- BaTiO3 (tetragonal, 296 K): piezoelectric coefficient e33 (lab-measured) 6.7 C/m²
- AlN: piezoelectric coefficient e33 (lab-measured) 1.6 C/m²
- Pb(Mg0.2167Nb0.4333Ti0.35)O3 (ceramic, poled, derived from measured d and compliances, 298 K): piezoelectric coefficient e33 (lab-measured) 14 C/m²
- BaTiO3 (ceramic, poled, sample II, 298 K): piezoelectric coefficient e33 (lab-measured) 18 C/m²
- K0.47Na0.53NbO3 ([001]C-poled): piezoelectric coefficient e33 (lab-measured) 11 C/m²
- AlN (hexagonal (6mm)): piezoelectric coefficient e33 (lab-measured) 1.6 C/m²
- (Pb0.85Nd0.10)(Ti0.99Mn0.01)O3 (ceramic, poled, derived from measured d and compliances, 298 K): piezoelectric coefficient e33 (lab-measured) 8.8 C/m²